Laboratory data

YbCl2 (powder, SrI2 type) | lab-measured | unit cell a = 13.15 Å, b = 6.942 Å, c = 6.693 Å
Ni0.4975Ti0.5025 (monoclinic martensite) | lab-measured | unit cell a = 2.889 Å, c = 4.622 Å
Si3N4 (P31c, α) | lab-measured | unit cell a = 7.765 Å, c = 5.622 Å
Ti3Cu | lab-measured | unit cell a = 4.127 Å, c = 3.588 Å